When CdS (P63mc, wurtzite, exciton Rydberg) is measured, the exciton binding energy is 29 meV.

Researchers measured GaN (F-43m, zincblende) and found that its exciton binding energy is 25 meV.

Researchers measured GaAs and found that its exciton binding energy is 4.7 meV.

When GaP (indirect exciton, 2 K) is measured, the exciton binding energy is 22 meV.

Researchers measured GaAs and found that its exciton binding energy is 3.8 meV.

Researchers measured GaN and found that its exciton binding energy is 24 meV.

When Si (Fd-3m, diamond) is measured, the exciton binding energy is 15 meV.

Researchers measured AlN (A exciton) and found that its exciton binding energy is 48 meV.

When CdSe (B exciton, 1.8 K) is measured, the exciton binding energy is 16 meV.

Researchers measured GaN (A exciton, from n=1 and n=2 peaks in hydrogen model, small residual strain, 15 K) and found that its exciton binding energy is 26 meV.

When KI is measured, the exciton binding energy is 450 meV.

When GaP (indirect exciton, X7 series, 4.2 K) is measured, the exciton binding energy is 22 meV.